Experimental results

According to lab measurements, PbZn0.3067Nb0.6133Ti0.08O3 (along [001], 298 K) has a piezoelectric coefficient d33 of 2070 pC/N. According to lab measurements, PbZr0.53Ti0.47O3 (film, perovskite, maximum value, under 80 kV/cm dc bias, (111)-textured sol-gel film, approximate) has a piezoelectric coefficient d33 of 180 pC/N. In the laboratory, (K0.38Na0.52Li0.04)(Nb0.86Ta0.10Sb0.04)O2.97 (ceramic, perovskite) shows a piezoelectric coefficient d33 of 195 pC/N. According to lab measurements, BiFeO3 (approximate typical value) has a piezoelectric coefficient d33 of 50 pC/N. According to lab measurements, BaTiO3 (ceramic, tetragonal, 110-textured, 75 um grains, 800 nm domains) has a piezoelectric coefficient d33 of 788 pC/N. In the laboratory, Pb0.8Sn0.2Ti0.95Mn0.05O3 (ceramic, tetragonal perovskite, nominal composition, >95% dense) shows a piezoelectric coefficient d33 of 21 pC/N. According to lab measurements, PbZr0.51Ti0.49O3 (ceramic, tetragonal perovskite, hot-pressed at 1200 C, 1700 psi, 2 h; density 7.63 g/cm3, 298 K) has a piezoelectric coefficient d33 of 197 pC/N. In the laboratory, K0.5Na0.5NbO3 (ceramic, approximate, sintered in air, low density) shows a piezoelectric coefficient d33 of 80 pC/N. In the laboratory, LiTaO3 (298 K) shows a piezoelectric coefficient d33 of 8 pC/N. According to lab measurements, PbTiO3 (ceramic, tetragonal perovskite, doped with 4 mol% Nb, poled at 60 kV/cm and 200 C) has a piezoelectric coefficient d33 of 40 pC/N. According to lab measurements, Bi4Ti2.98V0.02O12.01 has a piezoelectric coefficient d33 of 20 pC/N. According to lab measurements, Bi0.5Na0.35K0.1Li0.05TiO3 (ceramic) has a piezoelectric coefficient d33 of 216 pC/N.